Experimental results

CaF2 (Fm-3m, fluorite, for F) by measurement -> Frenkel pair formation energy 261.4 kJ/mol